Measured properties

composition	activation energy of diffusion (lab-measured) [kJ/mol]
Be (for Be)	147.5
CaCO3 (R-3c, calcite, 4He, natural mineral, evidence for multi-domain behaviour, for He)	136
Cu3Sn (for Sn)	79.7
Fe (Fm-3m, γ (fcc), for Fe)	284